Values from experiment

formula, source, heat capacity [J/(mol K)]
Cu0.53Ni0.47 (300 K), experimental, 25.6